Researchers measured BeO (adamantine) and found that its Debye temperature is 1280 K.

When Cr is measured, the Debye temperature is 450 K.

When Te (hexagonal) is measured, the Debye temperature is 152 K.

When Ba8Cu5Ge41 (clathrate) is measured, the Debye temperature is 294 K.

Researchers measured La (low-temperature limit, normal state, calorimetric) and found that its Debye temperature is 132 K.

Researchers measured Ti0.9064Cr0.0936 (β, derived from measured elastic constants by VRH averaging, elastic, 298 K) and found that its Debye temperature is 334 K.

When Fe2SiO4 (elastic, 500 K) is measured, the Debye temperature is 501 K.

When CaF2 (limit T to 0 K, elastic) is measured, the Debye temperature is 514 K.